[experimental] Si (v12, load [110], transverse strain [-110], along [110]): Poisson's ratio = 0.064
[experimental] Ti2AlC (polycrystal, 298 K): Poisson's ratio = 0.169